Experimental results

CsAg(PO3)2 by measurement -> monoclinic angle β 97.42 °
Pb9Sb10S23ClO0.5 (pillaite) by measurement -> monoclinic angle β 99.76 °
(NH4)2Ga2Ge2Se8 (monoclinic) by measurement -> monoclinic angle β 92.4 °
La2SiO5 (RE2[SiO4]O structure type A) by measurement -> monoclinic angle β 108.21 °